{"formula": "BaF2 (323 to 1073 K)", "source": "measured", "activation energy of ionic conduction [eV]": 1.2}
{"formula": "RbAg4I5 (for Ag)", "source": "measured", "activation energy of ionic conduction [eV]": 0.09}